(NH4)2AgBi(NO2)6 (J2_1 or related) | measured | unit cell a = 11.12 Å
Si3N4 (β, 0 °C value from fit to 20-1000 °C data, 273 K) | measured | unit cell a = 7.6 Å, c = 2.906 Å
Cs2NaTiF6 (R-3m, 12L elpasolite, Cs2NaCrF6 type) | measured | unit cell a = 6.272 Å, c = 30.91 Å
BaTiF5 (I4/m, BaTiF5 type) | measured | unit cell a = 15.091 Å, c = 7.67 Å
NdNiGa (TiNiSi type) | measured | unit cell a = 7.043 Å, b = 4.399 Å, c = 7.382 Å
KAl3(SO4)2(OH)6 (alunite) | measured | unit cell a = 6.97 Å, c = 17.39 Å
CsMn(SO4)2(H2O)12 (Pa-3, β-alum) | measured | unit cell a = 12.432 Å
Nd1.5Ba1.5Cu3O7.30 (tetragonal 1-2-3) | measured | unit cell a = 3.876 Å, c = 11.649 Å
Ge (γ, tP12, metastable, recovered from above 12 GPa, 298 K) | measured | unit cell a = 5.93 Å, c = 6.98 Å
Th(NO3)4(HNO3)2(H2O)3 (monoclinic) | measured | unit cell a = 17.6 Å, b = 16.5 Å, c = 24.2 Å
B (tetragonal II) | measured | unit cell a = 8.57 Å
MgO (face-centered cubic) | measured | unit cell a = 4.2 Å
Yb (P63/mmc, γ, hcp (Mg type), phase stable below 270 K) | measured | unit cell a = 3.88 Å, c = 6.386 Å
Al2(SO4)3(H2O)16.4 | measured | unit cell a = 7.425 Å, b = 26.975 Å, c = 6.061 Å
Pb10Si3Cr3O24F2 (P63/m, powder, apatite, nominal composition) | measured | unit cell c = 7.45 Å
Cu11In9 (CuAl type) | measured | unit cell a = 12.814 Å, b = 4.354 Å, c = 7.353 Å